Reported measurements

[experimental] Mo (annealed): Young's modulus = 320 GPa
[experimental] Cu0.656Zn0.344 (polycrystal, annealed at 600 C, traces of Fe and Pb, 298 K): Young's modulus = 100 GPa
[experimental] Fe (Im-3m, α bcc): Young's modulus = 206 GPa
[experimental] BaF2 (Hill average of single-crystal elastic constants, 298 K): Young's modulus = 66.8 GPa